Researchers measured GaP (chemically prepared surface, with Ag, 298 K) and found that its Schottky barrier for electrons is 1.2 eV.
When SrTiO3 (film, (001) face, Nb-doped n-type SrTiO3 substrate, with SrVO3) is measured, the Schottky barrier for electrons is 0.9 eV.
Researchers measured TiO2 (film, oxide or sulphide film on metal contact, with Ti) and found that its Schottky barrier for electrons is 0.18 eV.
When Al0.15Ga0.85N (film, 1e+17 carriers per cm³, n-type, MOVPE epilayer, with Ni) is measured, the Schottky barrier for electrons is 1.28 eV.
When GaAs (tungsten nitride WNx gate, commercial MESFET, 673 K) is measured, the Schottky barrier for electrons is 0.55 eV.
Researchers measured InSb (n-type, with Au) and found that its Schottky barrier for electrons is 0.14 eV.
When GaAs (n-type, approximate, with Au) is measured, the Schottky barrier for electrons is 0.9 eV.
Researchers measured InP (n-type, vacuum-cleaved surface, with Ag, 300 K) and found that its Schottky barrier for electrons is 0.54 eV.
When SiO2 (amorphous, film, relative to Al barrier taken as 3.2 eV, with Cu) is measured, the Schottky barrier for electrons is 3.8 eV.
When SiO2 (amorphous, film, metal Fermi level to SiO2 conduction band edge, MOS structure, with Mg) is measured, the Schottky barrier for electrons is 2.45 eV.
When Si ((001) face, n-type, defect-free region of interface, with CoSi2) is measured, the Schottky barrier for electrons is 0.76 eV.
Researchers measured GaSb ((110) face, n-type, atomically clean surface, with Au, 300 K) and found that its Schottky barrier for electrons is 0.61 eV.